formula & method & microindentation hardness [kgf/mm²] \\
\hline
SiC & experiment & 2580 \\
Sc (298 K) & experiment & 50 \\
Ni (film, deposited at 400-420 °C, 298 K) & experiment & 250 \\
AgGe2P3 & experiment & 615 \\
ZrC & experiment & 2890 \\
TaC (120 g load) & experiment & 1629 \\
TiC (NaCl type, 50-200 g load) & experiment & 3200 \\
WC & experiment & 1780 \\
ThC (Fm-3m, B1) & experiment & 850 \\
Ge0.816Si0.184 (polycrystal, equilibrium sample, composition converted from wt.%) & experiment & 896 \\
LaB6 (load 30 g) & experiment & 2770 \\
AgI & experiment & 7.3 \\
NbN (powder, cubic, combustion-synthesized powder) & experiment & 1670 \\
Cr5Si3 (50 g load) & experiment & 1280 \\
Pd (film, electrodeposited from chloride bath, as deposited) & experiment & 189 \\
Si3N4 (ceramic, β, hot isostatically pressed with Y2O3 additions, about 99% dense) & experiment & 1458 \\
C (diamond, 300 K) & experiment & 13200 \\
As2Se3 (amorphous, vitreous) & experiment & 128 \\
CdIn2Se4 & experiment & 300 \\
NbC (fcc, 50 g load) & experiment & 2055 \\
HfN (50 g load, 293 K) & experiment & 2000 \\
CuGaSe2 (I-42d, chalcopyrite) & experiment & 435 \\
Ni0.1Ag0.9 (film, electrodeposited, supersaturated solid solution) & experiment & 150 \\
TiSi2 (50 g load) & experiment & 892 \\